Reported measurements

Task: give the experimental result for C (graphite, in the basal plane, 298 K).
Answer: resistivity 40 μΩ cm

Q: What resistivity has been measured for W (bcc, 298 K)?
A: 5.4 μΩ cm.

Task: give the experimental result for Cu0.977Al0.023 (1 wt% Al, 400 K).
Answer: resistivity 5.37 μΩ cm

Q: What resistivity has been measured for Al70Ni15Co15 (decagonal quasicrystal, in quasiperiodic plane, in the basal plane, 298 K)?
A: 164 μΩ cm.

Task: give the experimental result for VC0.41 (hexagonal, 293 K).
Answer: resistivity 182 μΩ cm

Task: give the experimental result for Ir (Fm-3m, fcc, 293 K).
Answer: resistivity 5.32 μΩ cm

Q: What resistivity has been measured for Ag0.99Pd0.01 (300 K)?
A: 2.049 μΩ cm.

Task: give the experimental result for Np (residual resistivity subtracted, 295 K).
Answer: resistivity 118 μΩ cm

Task: give the experimental result for Al (293 K).
Answer: resistivity 2.824 μΩ cm

Task: give the experimental result for Al (film, thin-film electrode metal).
Answer: resistivity 3.1 μΩ cm

Q: What resistivity has been measured for Hg (solid, ideal, residual resistivity subtracted, 150 K)?
A: 13.3 μΩ cm.

Task: give the experimental result for Ta5Si3.
Answer: resistivity 108 μΩ cm

Task: give the experimental result for Ni (ideal resistivity, 295 K).
Answer: resistivity 7.04 μΩ cm

Q: What resistivity has been measured for Ho?
A: 80.6 μΩ cm.

Task: give the experimental result for Pu (polycrystal, 573.2 K).
Answer: resistivity 109 μΩ cm

Task: give the experimental result for Cu0.030Au0.970 (1 wt% Cu, 350 K).
Answer: resistivity 4.03 μΩ cm